Reported measurements

composition, source, formation enthalpy [kcal/mol]
HgF (298 K), measured, -58.7
(NH4)2HAsO4 (298 K), measured, -280.24